formula	refractive index (experimental)
ZnS (at 7000 nm)	2.2325
C (Fd-3m, diamond, long-wavelength electronic limit)	2.4
BaTiSi3O9 (at 589 nm, benitoite, single listed value)	1.76
KCl (at 488 nm)	1.499
C (P63/mmc, at 413 nm, graphite, in the basal plane)	2.515
NH4HS (at 589.6 nm, single value for anisotropic crystal)	1.74
NaH2AsO4(H2O)2 (at 589 nm, orthorhombic, greatest principal value)	1.5265
BaSO4 (Pnma, at 486 nm, baryte, greatest principal value, 291 K)	1.6551
CaMn6Si3O16(H2O)7 (at 589 nm, bostwickite, middle principal value)	1.798
NH4Al(SO4)2(H2O)12 (Pa-3, at 656 nm)	1.4569
BeO (at 589 nm)	1.724
CdS (P63mc, at 10600 nm, wurtzite, along c)	2.239
BaSO4 (approximate, mean of polycrystal)	1.64
K2U6O19(H2O)11 (Pnnm, at 589 nm, compreignacite, greatest principal value)	1.802
Na2Fe(CN)5NO(H2O)2 (at 589 nm, middle principal value)	1.575
Fe2O3 (R-3c, at 656 nm, hematite, relative to air, in the basal plane)	3.042
KBr (at 750 nm, cubic)	1.5498
KCa4FSi8O20(H2O)8 (apophyllite, Tl light, optically negative sample, in the basal plane)	1.5448
CdS (at 3390 nm, hexagonal, along c)	2.292
Ca(UO2)2(AsO4)2(H2O)8 (at 589 nm, uranospinite, natural, uniaxial, water content variable, in the basal plane)	1.586
Al2O3 (at 755 nm, sapphire)	1.757
PbFe3(PO4)(SO4)(OH)6 (at 589 nm, corkite, mean index, natural crystal from Dernbach)	1.96
KCa4FSi8O20(H2O)8 (apophyllite, Li light, optically positive sample, in the basal plane)	1.532
CaB6O10(H2O)5 (at 589 nm, gowerite, middle principal value)	1.501
Mg (at 589.3 nm, massive metal)	0.37
CaSi2La2O8 (at 589 nm, in the basal plane)	1.88
MnSO4(H2O)4 (at 589 nm, in white light, least principal value)	1.508
TlFe(SO4)2(H2O)12 (at 431 nm, alum, 288 to 290 K)	1.5411
Co(NH3)4(NO2)2NO3 (trans isomer, middle principal value)	1.652
KBr (at 1701.2 nm, 295.15 K)	1.539
Al7O3(BO3)(SiO4)3 (at 589 nm, dumortierite, greatest principal value)	1.723
ZrO2 (film, at 500 nm)	2.05